compound, source, unit cell
Pr3CoGe2 (La3NiGe2 type), lab-measured, "a = 11.84 Å, b = 4.272 Å, c = 11.519 Å"
"Ag (1933 data, probably old angstrom (kX) scale)", lab-measured, a = 4.077 Å
"NdSBr (monoclinic, P21/b setting, unique axis c)", lab-measured, "a = 6.94 Å, b = 6.91 Å, c = 7.05 Å"
"NaSbO3 (Im-3, cubic)", lab-measured, a = 9.378 Å
TiIr (tetragonal (distorted CsCl)), lab-measured, "a = 2.925 Å, c = 3.446 Å"
"Sr2HoCe2Cu3O10 (powder, Cu-based 1232, tetragonal, oxygen content 10+z, z undetermined; minor impurity phases present)", lab-measured, "a = 3.824 Å, c = 17.22 Å"
"Eu2O2SO4 (powder, orthorhombic)", lab-measured, c = 13.05 Å
"PuRh3 (Pm-3m, polycrystal, AuCu3 type, 298 K)", lab-measured, a = 4.01 Å
"LuMn2 (P63/mmc, MgZn2 type (C14))", lab-measured, "a = 5.203 Å, c = 8.517 Å"
"Sn19.3Cu4.7P22I8 (Pm-3n, type I clathrate)", lab-measured, a = 10.847 Å
"La2GeS5 (monoclinic, La2GeS5 type, monoclinic angle is gamma (unique axis c))", lab-measured, c = 12.702 Å
PbAl2O4, lab-measured, "a = 5.27 Å, b = 8.46 Å, c = 5.07 Å"
CaTl4(P3O9)2, lab-measured, "a = 7.389 Å, c = 19.99 Å"
"La (P63/mmc, hcp, 293 K)", lab-measured, a = 3.76 Å
"Mg3B7O13Cl (boracite, orthorhombic (below 265 C))", lab-measured, "a = 8.54 Å, b = 8.54 Å, c = 12.07 Å"
"NiSe2 (Pa-3, pyrite)", lab-measured, a = 5.951 Å